[lab-measured] GaN (hexagonal (C6v), light holes): hole mass = 0.3 m_e
[lab-measured] CdSe (P63mc, wurtzite, lower Γ7 valence band, not the topmost, in the basal plane): hole mass = 0.9 m_e
[lab-measured] PtSb2 (Pa-3, pyrite, density-of-states mass, single ellipsoid, 4 K): hole mass = 0.22 m_e
[lab-measured] PbS (fcc, longitudinal): hole mass = 0.105 m_e
[lab-measured] GaAs (approximate value, heavy holes): hole mass = 0.4 m_e
[lab-measured] Ge: hole mass = 0.32 m_e
[lab-measured] CdTe (F-43m, zincblende, density-of-states, heavy holes): hole mass = 0.82 m_e
[lab-measured] Si: hole mass = 0.59 m_e